{"formula": "Cs (II, to phase III)", "source": "lab-measured", "transition pressure [GPa]": 4.2}
{"formula": "FeO (Fm-3m, B1, to rhombohedral, approximate)", "source": "lab-measured", "transition pressure [GPa]": 17}
{"formula": "KNO3 (III, to phase IV, 297 K)", "source": "lab-measured", "transition pressure [GPa]": 0.2942}
{"formula": "Pb (to hcp, 300 K)", "source": "lab-measured", "transition pressure [GPa]": 14}
{"formula": "K (Fm-3m, fcc K(II), to K(III))", "source": "lab-measured", "transition pressure [GPa]": 18.5}
{"formula": "NaClO3 (II, to III, 343 K)", "source": "lab-measured", "transition pressure [GPa]": 3.24}
{"formula": "CaAl2Si2O8 (P-1, anorthite, P-1, to I-1 anorthite)", "source": "lab-measured", "transition pressure [GPa]": 2.6}
{"formula": "Mg3Al2Si3O12 (Ia-3d, pyrope, to perovskite, approximate, high temperature)", "source": "lab-measured", "transition pressure [GPa]": 26.5}
{"formula": "FeSe (tetragonal, to hexagonal NiAs-type, onset)", "source": "lab-measured", "transition pressure [GPa]": 9}
{"formula": "Li (Im-3m, bcc (Li-I), to cF4-Cu type (Li-II), 298 K)", "source": "lab-measured", "transition pressure [GPa]": 7.5}
{"formula": "SmH3 (hexagonal (hcp metal sublattice), to fcc metal sublattice)", "source": "lab-measured", "transition pressure [GPa]": 2}
{"formula": "Te (monoclinic, to orthorhombic)", "source": "lab-measured", "transition pressure [GPa]": 6}
{"formula": "P (R-3m, As-type rhombohedral, to simple cubic, approximate, 298 K)", "source": "lab-measured", "transition pressure [GPa]": 10}
{"formula": "HgTe (F-43m, zincblende, to cinnabar)", "source": "lab-measured", "transition pressure [GPa]": 1.6}
{"formula": "Zr (P63/mmc, polycrystal, alpha (hcp), to omega, shock loading, lower purity (390 ppm O))", "source": "lab-measured", "transition pressure [GPa]": 8.3}
{"formula": "NaClO3 (between phases III and IV, 373 K)", "source": "lab-measured", "transition pressure [GPa]": 3.0891}
{"formula": "AlOOH (Pmn21, δ, to CaCl2-type structure (Pnnm), approximate value)", "source": "lab-measured", "transition pressure [GPa]": 8}
{"formula": "Si (I41/amd, Si-II, β-Sn type, to Si-XI (Imma))", "source": "lab-measured", "transition pressure [GPa]": 13.2}
{"formula": "InAs (F-43m, sphalerite, to rock salt structure)", "source": "lab-measured", "transition pressure [GPa]": 7}
{"formula": "InN (P63mc, wurtzite, to rocksalt)", "source": "lab-measured", "transition pressure [GPa]": 12.1}
{"formula": "MgGeO3 (perovskite, to post-perovskite (CaIrO3-type), 1800 K)", "source": "lab-measured", "transition pressure [GPa]": 63}
{"formula": "Ba (γ, to δ)", "source": "lab-measured", "transition pressure [GPa]": 12.6}
{"formula": "ZrSiO4 (I41/amd, zircon, to scheelite structure)", "source": "lab-measured", "transition pressure [GPa]": 10}
{"formula": "CaO (Fm-3m, rock-salt (B1), to CsCl-type (B2) structure)", "source": "lab-measured", "transition pressure [GPa]": 60}